Experimental results

Q: What unit cell has been measured for MoB (tetragonal, low-temperature form)?
A: a = 3.11 Å, c = 16.95 Å.

Q: What unit cell has been measured for ZnO (P63mc, film, wurtzite, as-deposited ion-beam film on quartz glass, strained)?
A: a = 3.327 Å, c = 5.361 Å.

Task: give the experimental result for FeAl2(PO4)2(OH)2(H2O)6 (vauxite).
Answer: unit cell b = 11.59 Å

Q: What unit cell has been measured for Cd0.98Ni0.02S (P63mc, film, wurtzite, nominal composition)?
A: a = 4.112 Å, c = 6.678 Å.

Task: give the experimental result for Pb5S2I6 (monoclinic).
Answer: unit cell c = 14.53 Å

Task: give the experimental result for Cu31Sn8 (gamma brass type).
Answer: unit cell a = 17.956 Å

Task: give the experimental result for Pb5(VO4)3I (P63/m, powder, apatite).
Answer: unit cell a = 10.41 Å, c = 7.46 Å

Q: What unit cell has been measured for MnGa2O4 (Fd-3m, spinel, partly inverse, Mn0.80Ga0.20 on tetrahedral sites)?
A: a = 8.435 Å.

Q: What unit cell has been measured for HI (tetragonally distorted fcc, 21 K)?
A: a = 5.95 Å, c = 6.43 Å.

Task: give the experimental result for CoCO3 (R-3c, calcite type (cobalticalcite), 299 K).
Answer: unit cell a = 4.658 Å, c = 14.958 Å

Q: What unit cell has been measured for Ca0.961Zr0.850Ti2.169O7 (zirconolite)?
A: a = 12.444 Å, b = 7.266 Å, c = 11.341 Å.

Q: What unit cell has been measured for CuTaV (Fd-3m, C15 Cu2Mg type)?
A: a = 7.115 Å.